formula	superconducting temperature (lab-measured) [K]
PbMo6S8 (Chevrel phase, approximate)	15
PtZr (A3)	3